Values from experiment

| composition | Grüneisen parameter, measured |
|---|---|
| Mo | 1.6 |
| LiF (Fm-3m, NaCl structure, thermodynamic, low temperature) | 1.7 |
| Nb | 1.7 |
| LiCl (298 K) | 1.5 |